Experimental results

[measured] Bi0.5Sb1.5Te3 (doped thermoelectric material): thermal conductivity = 1.4 W/(m K)